Reported measurements

In the laboratory, S (273 K) shows a linear thermal expansion coefficient of 63 10⁻⁶/K.
According to lab measurements, TiN (ceramic) has a linear thermal expansion coefficient of 8.1 10⁻⁶/K.